Researchers measured LiAlSi2O6 (α-spodumene, 298 K) and found that its formation enthalpy is -3047 kJ/mol.